[experimental] Rb (enthalpy of atomisation): cohesive energy = 80.9 kJ/mol
[experimental] Yb (atomisation enthalpy at 298 K, 298 K): cohesive energy = 152 kJ/mol
[experimental] Ne (Fm-3m, fcc): cohesive energy = 1.9 kJ/mol
[experimental] C (Fd-3m, diamond, approximate value): cohesive energy = 710 kJ/mol
[experimental] Rh (enthalpy of atomization from standard state, 298 K): cohesive energy = 556 kJ/mol
[experimental] B (atomisation enthalpy at 298 K, 298 K): cohesive energy = 590 kJ/mol
[experimental] Hf (enthalpy of atomisation at 298 K, 298 K): cohesive energy = 620.1 kJ/mol
[experimental] Sn (atomisation enthalpy at 25 C, 298 K): cohesive energy = 301.2 kJ/mol
[experimental] Eu (sublimation (atomisation) enthalpy): cohesive energy = 176 kJ/mol
[experimental] NaI (sum over several changes of state): cohesive energy = 507 kJ/mol
[experimental] Pt (sublimation enthalpy to atoms): cohesive energy = 565.7 kJ/mol
[experimental] ZnSO4 (atomisation enthalpy at 298 K, 298 K): cohesive energy = 2389 kJ/mol
[experimental] Dy (sublimation (atomisation) enthalpy): cohesive energy = 293 kJ/mol
[experimental] Ho (0 K): cohesive energy = 303 kJ/mol
[experimental] Cu (fcc, heat of sublimation): cohesive energy = 331 kJ/mol
[experimental] Hf (P63/mmc, hcp): cohesive energy = 611.27 kJ/mol